{"formula": "SbSI (273 K)", "source": "measured", "spontaneous polarisation [μC/cm²]": 25}
{"formula": "KH2PO4 (maximum, far below the Curie point, along c)", "source": "measured", "spontaneous polarisation [μC/cm²]": 5}
{"formula": "KNbO3 (at the Curie temperature)", "source": "measured", "spontaneous polarisation [μC/cm²]": 26}
{"formula": "HBr (solid, nearly constant value below about 75 K)", "source": "measured", "spontaneous polarisation [μC/cm²]": 0.4}